Experiment gives LiNbO3 (at 650 nm) a birefringence of 0.0898.

Experiments find that KAlSi3O8 (microcline, natural amazonite, contains some Rb and Cs) has a birefringence of 0.008.

Experiment gives MnAl2Si2O6(OH)4 (at 589 nm, carpholite) a birefringence of 0.022.

Experiments find that KCaCl3 (at 589 nm, chlorocalcite) has a birefringence of 0.01.

Experiment gives ZnS (P63mc, at 1500 nm, wurtzite) a birefringence of 0.004.

Experiments find that S (orthorhombic) has a birefringence of 0.288.

Experiment gives Al2O3 (R-3c, at 589 nm, corundum, ruby, Cr-doped gem) a birefringence of 0.008.

Experiments find that Sb2O3 (Pccn, valentinite) has a birefringence of 0.17.

Experiments find that Be3Al2Si6O18 (beryl, red beryl variety, Mn-coloured) has a birefringence of 0.008.

Experiment gives TiO2 (P42/mnm, at 450 nm, rutile) a birefringence of 0.338.

Experiment gives Cu3(CO3)2(OH)2 (at 589 nm, azurite) a birefringence of 0.107.

Experiments find that Ca2Fe5Si8O22(OH)2 (actinolite) has a birefringence of 0.02.

Experiment gives LiB3O5 (Pna21, at 532 nm) a birefringence of 0.043.

Experiments find that ZnGeP2 (long-infrared value) has a birefringence of 0.0397.

Experiment gives CaB2Si2O8 (Pnma, at 589 nm, danburite) a birefringence of 0.006.

Experiments find that CdS (at 1400 nm) has a birefringence of 0.017.